Experimental results

Researchers measured Si (Fd-3m, diamond) and found that its zone-centre TO phonon is 16 THz. Researchers measured BN (F-43m, zincblende) and found that its zone-centre TO phonon is 32 THz.